Measured properties

formula	core-level binding energy (experimental) [eV]
B (1s, relative to valence band top, for B)	188
AlF3 (powder, ϑ, F 1s, main species, referenced to Au 4f7/2 at 84 eV, for F)	687.9
Au (4f7/2, spectrometer calibration reference, for Au)	84
Pt (5s, for Pt)	101.7
Li2CO3 (film, 1s, component of mixed surface layer on Li, LiAsF6 electrolyte, for O)	533
AlAs (monolayer, Al 2p, reacted layer from one Al monolayer on GaAs(110), for Al)	74
NaNO2 (Na 1s, for Na)	1071.4
Tb (4d, unresolved, for Tb)	148
Ga2O3 (3d, for Ga)	20.3
Ni (Ni 2p3/2, referenced to Au 4f 84.0 eV, for Ni)	852.5
Be (1s, relative to Fermi level, for Be)	110.5
MoO2 (Mo 3d3/2, for Mo)	232.2